Measured properties

According to lab measurements, Cu2(OH)3Cl (at 589 nm, clinoatacamite, middle principal value) has a refractive index of 1.8.